Al2O3 (ceramic, 99.6% pure, 3.88 g/cm3, 673 K) by measurement -> thermal conductivity 12.6 W/(m K)
Sn (473 K) by measurement -> thermal conductivity 57.1 W/(m K)
FeS by measurement -> thermal conductivity 1.05 W/(m K)
Er2Zr2O7 (Fm-3m, ceramic, fluorite, corrected for 2-5% porosity, 293 K) by measurement -> thermal conductivity 1.41 W/(m K)
ZrW2O8 (298 K) by measurement -> thermal conductivity 0.8 W/(m K)
BN (ceramic, hexagonal, hot-pressed, parallel to pressing, 573 K) by measurement -> thermal conductivity 15.1 W/(m K)
BN (ceramic, perpendicular to hot-pressing direction, 573 K) by measurement -> thermal conductivity 28.9 W/(m K)
Y2O3 (ceramic, bcc, 99.8% pure, density 4.50 g/cm3, 293 K) by measurement -> thermal conductivity 8 W/(m K)